PdAl (hexagonal) was studied experimentally, and its unit cell equals a = 15.659 Å, c = 5.251 Å. MnFe2O4.02 (Fd-3m, ceramic, spinel, quenched from 1150 C) was studied experimentally, and its unit cell equals a = 8.513 Å. As measured, YbNi5Ge3 (YNi5Si3 type) is found to have a unit cell of a = 18.892 Å, b = 3.83 Å, c = 6.779 Å. As measured, PbZr0.52Ti0.48O3 (film, tetragonal perovskite) is found to have a unit cell of a = 4.05 Å, c = 4.14 Å. PtSn (P63/mmc, NiAs type) was studied experimentally, and its unit cell equals a = 4.1 Å, c = 5.42 Å. Al2Cu (θ', tetragonal) was studied experimentally, and its unit cell equals a = 4.04 Å, c = 5.8 Å. As measured, Al2(NH4)(PO4)2(OH)(H2O)2 (monoclinic, alternative cell setting, a and c interchanged) is found to have a unit cell of a = 9.553 Å, b = 9.577 Å, c = 9.617 Å. As measured, PrO2 (Fm-3m, CaF2 type) is found to have a unit cell of a = 5.393 Å. As measured, Ca3Al2O5Fe2As2 (I4/mmm, 32522 type) is found to have a unit cell of a = 3.742 Å, c = 26.078 Å. As measured, Bi2Sr2CuO6 (2201, average subcell, incommensurately modulated) is found to have a unit cell of a = 5.41 Å, b = 5.43 Å. Nd6CdGe2S14 (rhombohedral) was studied experimentally, and its unit cell equals a = 10.058 Å. CaMgSc(PO4)2(OH)(H2O)4 (juonniite) was studied experimentally, and its unit cell equals a = 15.03 Å, b = 18.95 Å, c = 7.59 Å.